Measured properties

| compound | unit cell, experimental |
|---|---|
| In(OH)F2 | a = 5.78 Å, b = 5.16 Å, c = 3.87 Å |
| USi3 (ι, cubic) | a = 4.03 Å |
| Pb0.8Sn0.2Te (Fm-3m, NaCl type, 300 K) | a = 6.43 Å |
| MnFeSiO4 (olivine, 298 K) | a = 4.85 Å, b = 10.6 Å, c = 6.16 Å |
| La0.6Y0.4TiO3 (powder, orthorhombic perovskite, 298 K) | a = 5.52 Å, b = 5.65 Å, c = 7.82 Å |
| Ni3Si2 (orthorhombic) | a = 12.22 Å, b = 10.8 Å, c = 6.92 Å |
| Ti(HPO4)2(H2O) (α) | a = 8.63 Å, b = 5 Å, c = 16.18 Å |
| Nb3Se5Cl7 (monoclinic) | a = 7.6 Å, b = 12.68 Å, c = 8.05 Å |
| BaUO3 (perovskite type) | a = 4.41 Å |
| Nd1.85Ce0.15CuO3.93 (tetragonal, electron-doped) | a = 3.95 Å, c = 12.07 Å |
| CuPt3 (cF4) | a = 3.85 Å |
| Ca4Na2Al4(PO4)4O2F6(H2O)5 (morinite) | a = 9.46 Å, b = 10.69 Å, c = 5.45 Å |
| Mn5(SiO4)2(OH)2 (alleghanyite, P21/b setting, a unique, alpha 108.6 deg) | a = 4.85 Å, b = 10.72 Å, c = 8.28 Å |
| KNbO3 (orthorhombic perovskite) | a = 5.69 Å, b = 3.97 Å, c = 5.73 Å |
| Cu2ZnSnS4 (tetragonal) | a = 5.42 Å |
| Ca10(SiO4)3(SO4)3F2 (P63/m, ellestadite-F) | a = 9.44 Å, c = 6.94 Å |
| CrSi2 (hexagonal) | a = 4.42 Å, c = 6.35 Å |
| Cs2NbCl6 (Fm-3m, K2PtCl6 type) | a = 10.31 Å |
| GdNiGe (TiNiSi type) | a = 7.01 Å, b = 4.28 Å, c = 7.28 Å |
| Zn3As2 (P42/nmc, Zn3P2 type) | a = 8.32 Å, c = 11.76 Å |
| TiAg (P4/nmm, B11) | a = 2.9 Å, c = 8.14 Å |
| AuSn2 (orthorhombic) | a = 6.85 Å, b = 7 Å, c = 11.78 Å |
| Nb2O5 (M, β-monoclinic) | a = 20.28 Å |
| RbMnF4 (monoclinic, 298 K) | b = 7.78 Å |